Reported measurements

formula, source, quadrupole splitting [mm/s]
"Fe0.91C0.09 (martensite, Fe without near C neighbours, for Fe, 65 K)", experimental, 0.01
"Be3Al2Si6O18 (P6/mcc, powder, beryl (emerald), dilute Fe2+ impurity at Be site, natural Goiás emerald, for Fe, 298 K)", experimental, 1.74
"FeTiO3 (ilmenite, natural lunar ilmenite within regolith, for Fe)", experimental, 0.69
"Ba1.16Fe2.32Ti5.68O16 (I4/m, ceramic, hollandite, Fe3+ doublet 1 (63%), unirradiated, for Fe, 300 K)", experimental, 0.884
"Fe3.15Ni17.85Sn2B6 (polycrystal, τ, site III, for Fe, 300 K)", experimental, 0.92
"Mg0.13Fe0.87SiO3 (Pbca, orthopyroxene, M2 site, for Fe, 295 K)", experimental, 1.96
AgGaTe2 (for Te), experimental, 3.4
"Cs2FeCl4 (for Fe, 77 K)", experimental, 3.042
"(Y0.84Sr0.16)Sr2Cu2.77Fe0.01(SO4)0.22O6.12 (Pmmm, polycrystal, species B, fivefold pyramidal Cu(1) site, for Fe, 298 K)", experimental, 1.04
"SnO (film, α, SnO component of film annealed at 200 C, 3.0% oxygen, for Sn, 295 K)", experimental, 1.38
"Fe3O4 (powder, magnetite, spinel, B site, magnetic sextet, prepared from ferrous chloride, for Fe)", experimental, 0.02
"AuI (liquid helium temperature, for Au)", experimental, 4.4